Reported measurements

- GeSe2 (layered, α-GeS2 type): monoclinic angle β (experimental) 90.66 °
- NaMnO2 (α, O3 monoclinic): monoclinic angle β (experimental) 113.1 °
- Ba2Co3F10: monoclinic angle β (experimental) 111.8 °
- CaAl2O4: monoclinic angle β (experimental) 90.1 °
- NaLiSi2O5(H2O)2 (silinaite): monoclinic angle β (experimental) 96.67 °
- BaMg2Al2(PO4)3(OH)3 (penikisite, triclinic cell with alpha and gamma 90 deg): monoclinic angle β (experimental) 100.52 °
- TaS3 (monoclinic, high-pressure form, prepared at 2 GPa and 700 C): monoclinic angle β (experimental) 110 °
- Sr4GaN3(CN2) (monoclinic, 150 K): monoclinic angle β (experimental) 98.233 °
- Pb2P2O7 (high-temperature form): monoclinic angle β (experimental) 95.4 °
- LiGaAs2O7 (monoclinic): monoclinic angle β (experimental) 104.01 °
- Ca4(PO4)2O (monoclinic): monoclinic angle β (experimental) 90.87 °
- BaSn2S3 (monoclinic): monoclinic angle β (experimental) 108.49 °
- ZnWO4 (wolframite type): monoclinic angle β (experimental) 90.05 °
- XeF3SbF6: monoclinic angle β (experimental) 103.1 °
- RbTmP2O7 (NaFeP2O7 (I) type): monoclinic angle β (experimental) 105.54 °
- AlPO4 (monoclinic, 463 K): monoclinic angle β (experimental) 119.6 °